Measured properties

YNi5 (polycrystal, Haucke compound, calorimetric) | measured | Debye temperature 450 K
Mg (from data between half the Debye temperature and the Debye temperature, calorimetric) | measured | Debye temperature 325 K
Al (calorimetric, 1 to 20 K) | measured | Debye temperature 418 K
GaN | measured | Debye temperature 608 K
Ne (solid) | measured | Debye temperature 75 K
In (crystalline state) | measured | Debye temperature 109 K
KCl (from heat capacity at T near the Debye temperature, calorimetric) | measured | Debye temperature 230 K
YbB6 | measured | Debye temperature 274 K
Ni (calorimetric) | measured | Debye temperature 375 K
K0.9Mo6O17 (calorimetric) | measured | Debye temperature 320 K
AgBr (Fm-3m) | measured | Debye temperature 145 K
MoC0.5B0.5 (orthorhombic, computed per mole of metal atoms, not per mole of all atoms, calorimetric) | measured | Debye temperature 536 K
C (Fd-3m, diamond, quoted as acoustic-phonon Debye temperature, approximate) | measured | Debye temperature 2240 K
N (solid) | measured | Debye temperature 68 K
Mo (Im-3m, bcc, approximate, calorimetric) | measured | Debye temperature 380 K
TlInTe2 (I4/mcm, TlSe type) | measured | Debye temperature 148 K